Values from experiment

composition	monoclinic angle β (lab-measured) [°]
Dy2Cu(SO4)2(OH)4	98.527
Ca2Mg0.044K0.020Fe0.032Al0.043Si0.933O4 (isolated from cement clinker; traces of Na, Ti, Mn, P)	94.17
(La0.19Sm0.21Dy0.21Er0.20Gd0.19)2O3 (polycrystal, B-type monoclinic, 2230 K)	101.18
ThC2 (α)	104
Ba14CaN6Na21 (293 K)	129.48
ZnWO4 (monoclinic)	89.3
Pr10O18 (monoclinic)	125.2
CuO (monoclinic)	99.28
TlPb2Cl5 (hephaistosite)	90.05
Pt3Ge (monoclinic)	90.06
BaCsP3O9(H2O)1	101.16
Ca8Mg2FeAl9Si12O42(OH)14 (pumpellyite)	97.53
Li2SO4	107.5
Si2S2Cl4 (monoclinic, 138 K)	97.46
Na3Mg4AlSi8O22(OH)2 (eckermannite, synthetic)	103.17
(NH4)2B4O5(OH)4(H2O)2	139.4
YP5O14 (type II)	91.28
TlAg2Au3Sb10S10 (criddleite)	92.08
V2O3 (monoclinic, 148 K)	96.75
(NH4)2Ca(SO4)2(H2O) (koktaite)	102.75
Eu2CoMnO6 (double perovskite)	89.93
NaAl(AsO4)F (durangite, monoclinic, second of two samples)	115.47
Ag3Pb10Sb8As11S40 (barikaite)	99.077
FeTb(BO2)6 (monoclinic)	114